Q: What refractive index has been measured for KY(WO4)2 (at 1060 nm, from Sellmeier fit, least principal value)?
A: 2.

Q: What refractive index has been measured for Mn(OH)2 (P-3m1, at 589 nm, pyrochroite, in the basal plane)?
A: 1.7.